Task: give the experimental result for LaCl3.
Answer: formation enthalpy -1104 kJ/mol